By experiment, one obtains for GaSb (ZnS type) an electron mobility of 4000 cm²/(V s). Measurements on SiC (P63mc, α, hexagonal, polytype uncertain) yield an electron mobility of 400 cm²/(V s). By experiment, one obtains for Si0.8Ge0.2 (film, n-type, donors 7.60e17 cm-3, strained on Si, LPCVD, in-plane, 295 K) an electron mobility of 165 cm²/(V s). By experiment, one obtains for Al0.65Ga0.35N (film, 2.5e+19 carriers per cm³, n-type, Si-doped, isoelectronic In co-doping) an electron mobility of 22 cm²/(V s). By experiment, one obtains for Pb0.85Sn0.15Te (2.8e+18 carriers per cm³, n-type, Hall, 4.2 K) an electron mobility of 90000 cm²/(V s). By experiment, one obtains for Ga2O3 (film, β, homoepitaxial MOCVD film, 54 K) an electron mobility of 3480 cm²/(V s). Measurements on InAs yield an electron mobility of 21000 cm²/(V s). Measurements on ZnO (film, 8.8e+20 carriers per cm³, Al-doped, MOCVD at 420 C, Hall) yield an electron mobility of 23 cm²/(V s). By experiment, one obtains for ZnO (film, 1.7e+21 carriers per cm³, Al-doped (2% Al2O3 target), 200 nm, RF sputtered at about 150 C, Hall) an electron mobility of 17 cm²/(V s). By experiment, one obtains for CoSbS (7.7e+19 carriers per cm³, 2 at% Pd added, n-type, 298 K) an electron mobility of 9.7 cm²/(V s). By experiment, one obtains for ZnO (film, 4.3e+19 carriers per cm³, undoped, ALD film) an electron mobility of 33 cm²/(V s). Measurements on ZnO (film, heavily Al-doped, degenerate n-type, resistivity 8.5e-5 ohm cm, Hall) yield an electron mobility of 48 cm²/(V s).